Values from experiment

According to lab measurements, Be (hcp, from single-crystal elastic constants, along c) has a Young's modulus of 335.6 GPa.

In the laboratory, LaB6 shows a Young's modulus of 393 GPa.

According to lab measurements, Sn (I41/amd, β (white)) has a Young's modulus of 53 GPa.

In the laboratory, Al (electrical conductor grade, wrought, annealed, 298 K) shows a Young's modulus of 68.9 GPa.

In the laboratory, Mg87.5Ca5Ni7.5 (amorphous, rapidly quenched ribbon) shows a Young's modulus of 47 GPa.

In the laboratory, Ta2O5 (amorphous, film, ALD film on soda-lime glass) shows a Young's modulus of 96 GPa.

According to lab measurements, Rh (face-centered cubic) has a Young's modulus of 379.06 GPa.

In the laboratory, TiB shows a Young's modulus of 467 GPa.